Experimental results

Cu3AsS4 (at 546 nm, enargite, in air, polarised, R1 (lower) vibration direction) | experimental | reflectance 24.2 %
AgAsS2 (R-3, at 580 nm, trechmannite, R1, higher of two polarised reflectances) | experimental | reflectance 28.5 %
Ag2Se (at 546 nm, naumannite, orthorhombic) | experimental | reflectance 34 %
Pt (at 589 nm, native platinum, cubic) | experimental | reflectance 71.9 %